Experiments find that Mg3La (Fm-3m, BiF3 type) has a unit cell of a = 7.467 Å. Experiment gives LaF3 (tysonite) a unit cell of c = 7.354 Å.